Reported measurements

ZrO2 (ceramic, sintered) by measurement -> Vickers hardness 1200 kgf/mm²
SiC (polycrystal, dense ultra-high-purity CVD material) by measurement -> Vickers hardness 3500 kgf/mm²
BN (cubic) by measurement -> Vickers hardness 4700 kgf/mm²
TaC (Fm-3m, halite) by measurement -> Vickers hardness 1790 kgf/mm²
NbC (film, fcc) by measurement -> Vickers hardness 2400 kgf/mm²
Co by measurement -> Vickers hardness 125 kgf/mm²
NiFe2O4 (trevorite) by measurement -> Vickers hardness 773 kgf/mm²
AgFeS2 (lenaite, tetragonal) by measurement -> Vickers hardness 310 kgf/mm²